{"formula": "NbO (approximate, diffuse transition)", "source": "measured", "superconducting temperature [K]": 1.25}
{"formula": "HgBa2Ca2Cu3O8 (approximate, highest value)", "source": "measured", "superconducting temperature [K]": 135}